Values from experiment

| composition | static permittivity, measured |
|---|---|
| BaTiO3 (approximate, 298 K) | 1700 |
| BeO (ceramic, 99.5% beryllia, at 10 GHz) | 6.1 |
| Li2SO4(H2O) (free (constant stress), along b) | 10.3 |
| DyTiNbO6 (ceramic, at 7.76 GHz) | 22 |